Values from experiment

By experiment, one obtains for Co0.66Nb0.34 (Fd-3m, C15 Laves, congruent) a melting point of 1790 K.

By experiment, one obtains for Cs2MgCl4 a melting point of 813 K.

Measurements on NaF (Fm-3m, NaCl type) yield a melting point of 1260 K.

Measurements on Ag (freezing point, IPTS-68 scale) yield a melting point of 1240 K.

Measurements on Li2SO4 (I) yield a melting point of 1130 K.

By experiment, one obtains for Mg3Bi2 a melting point of 1090 K.

Measurements on Mg (hexagonal) yield a melting point of 922 K.

Measurements on Ru (hcp) yield a melting point of 2610 K.